Experimental results

Measurements on Br2 (orthorhombic) yield a melting point of -7 °C. Measurements on TiC (approximate) yield a melting point of 3140 °C. By experiment, one obtains for NdBr3 a melting point of 684 °C. Measurements on InSb (approximate value) yield a melting point of 525 °C.